Experiments find that Pb (at 589 nm, solid, yellow light) has a refractive index of 2.01.
Experiments find that ZnCO3 (R-3c, at 535 nm, smithsonite, in the basal plane) has a refractive index of 1.855.
Experiment gives WSi2 (I4/mmm, at 193.7 nm, C11b, in the basal plane) a refractive index of 1.159.
Experiment gives Ca2Nb2O7 (monoclinic 2, least principal value) a refractive index of 1.97.
Experiment gives ZnSe (infrared) a refractive index of 2.42.
Experiment gives Na2Ca(SO4)2 (at 589 nm, glauberite, greatest principal value) a refractive index of 1.536.
Experiments find that CaZn2Si2O7(H2O) (at 589 nm, junitoite, least principal value) has a refractive index of 1.656.
Experiments find that MgTiO3 (R-3, geikielite, natural mineral, along c) has a refractive index of 1.95.
Experiment gives NaAl4Fe7(PO4)5(PMo12O40)(OH)16(H2O)56 (at 589 nm, paramendozavilite, least principal value) a refractive index of 1.686.
Experiment gives CaNdAlO4 (at 589 nm, middle principal value) a refractive index of 1.962.
Experiment gives AlBr3(H2O)6 (at 589 nm, least principal value) a refractive index of 1.555.
Experiments find that SrB8O11(OH)4 (P21, at 589 nm, strontioborite, greatest principal value) has a refractive index of 1.579.
Experiment gives GdF3 (at 589 nm, middle principal value) a refractive index of 1.586.
Experiments find that CaCO3 (at 589 nm, aragonite, middle principal value) has a refractive index of 1.6826.
Experiments find that Ca2(PO4)Cl (at 589 nm, chlor-spodiosite, greatest principal value) has a refractive index of 1.67.
Experiment gives Sr5(PO4)3Cl (at 589 nm, along c) a refractive index of 1.655.
Experiment gives Lu2SiO5 (Ce-doped) a refractive index of 1.81.
Experiment gives Si (at 6000 nm, intrinsic, pure) a refractive index of 3.42.
Experiments find that NaF (at 190 nm) has a refractive index of 1.39.
Experiment gives SiO2 (at 589 nm, melanophlogite, after heating) a refractive index of 1.425.
Experiments find that NaAlSi3O8 (at 589 nm, high albite, heated natural albite, Ramona, least principal value) has a refractive index of 1.5273.
Experiments find that Ca2ZnSi2O7 (at 589 nm, hardystonite, in the basal plane) has a refractive index of 1.6718.
Experiments find that SrTiO3 (at 1400 nm) has a refractive index of 2.2907.
Experiments find that CaCO3 (at 589 nm, aragonite, mean of principal indices) has a refractive index of 1.633.